Experimental results

Sm (rhombohedral) by measurement -> heat capacity 30 J/(mol K)